According to lab measurements, KF (Fm-3m, at 589 nm, rock-salt) has a refractive index of 1.352.

According to lab measurements, YAlO3 (at 1060 nm, perovskite, along a) has a refractive index of 1.929.

In the laboratory, KAl3Si3O10(OH)F (at 589 nm, mica, middle principal value) shows a refractive index of 1.582.

According to lab measurements, NaAlSi3O8 (at 589 nm, albite (cleavelandite), least principal value) has a refractive index of 1.525.

According to lab measurements, Ca4MgB12As2O28(H2O)18 (at 589 nm, teruggite, greatest principal value) has a refractive index of 1.551.

According to lab measurements, Fe2Al8.67O6(OH)2(SiO4)4 (C2/m, at 589 nm, staurolite, least principal value) has a refractive index of 1.747.

According to lab measurements, AlF3 (at 589 nm, along c) has a refractive index of 1.377.

In the laboratory, In2O3 (at photon energy near the band gap, 298 K) shows a refractive index of 2.05.

According to lab measurements, Li2CO3 (at 589 nm, least principal value) has a refractive index of 1.428.

According to lab measurements, CuSO4(H2O)5 (at 589 nm, greatest principal value) has a refractive index of 1.546.

According to lab measurements, AlAs (near the band gap wavelength) has a refractive index of 3.18.

In the laboratory, Al3(UO2)4(PO4)4(OH)5(H2O)5 (at 589 nm, triangulite, greatest principal value) shows a refractive index of 1.704.